Values from experiment

[lab-measured] Pd (extrapolated to 0 K from 4.2-300 K data, 0 K): elastic constant C44 = 71.2 GPa
[lab-measured] SiO2 (α-quartz, constant electric field): elastic constant C44 = 57.94 GPa